[measured] Mg1.846Fe0.154SiO4 (at 589 nm, olivine, natural mineral, composition inferred from the index, middle principal value): refractive index = 1.6674
[measured] Si (infrared): refractive index = 3.44
[measured] CaAl4O7 (at 589 nm, monoclinic, least principal value): refractive index = 1.6178
[measured] Hg2(OH)2(NO3)2(H2O) (at 589 nm, least principal value): refractive index = 1.69
[measured] CuBr (at 656 nm, cubic (-43m)): refractive index = 2.09
[measured] K2NaAlF6 (at 589 nm, elpasolite): refractive index = 1.376
[measured] EuTe (Fm-3m, at 4f-5d absorption edge): refractive index = 2.71
[measured] CdS (at 633 nm, in the basal plane): refractive index = 2.46